Values from experiment

As measured, Ba2NaNb5O15 (orthorhombic 2mm) is found to have a density of 5300 kg/m³.
As measured, BaCrO4 (293 K) is found to have a density of 4490 kg/m³.
As measured, Rh (1000 K) is found to have a density of 12170 kg/m³.
SiO2 (amorphous, fused silica, 300 K) was studied experimentally, and its density equals 2220 kg/m³.
LiCl was studied experimentally, and its density equals 2040 kg/m³.
Gd3Ga5O12 (Nd-doped) was studied experimentally, and its density equals 7090 kg/m³.
PbMg0.2233Nb0.4467Ti0.33O3 (poled, small signal, laboratory grade) was studied experimentally, and its density equals 8038 kg/m³.
Tc (P63/mmc, hcp) was studied experimentally, and its density equals 11400 kg/m³.
As measured, CrSi2 is found to have a density of 4910 kg/m³.
Si3N4 (ceramic, hot-pressed) was studied experimentally, and its density equals 3190 kg/m³.
As measured, Y2Fe14B (tetragonal R2Fe14B) is found to have a density of 6980 kg/m³.
As measured, NaClO3 (298 K) is found to have a density of 2480 kg/m³.
As measured, Mg (100 K) is found to have a density of 1762 kg/m³.
Cu2OCl2 was studied experimentally, and its density equals 4080 kg/m³.
As measured, Fe2O3 (hematite (α)) is found to have a density of 5300 kg/m³.
PbMoO4 (tetragonal) was studied experimentally, and its density equals 6950 kg/m³.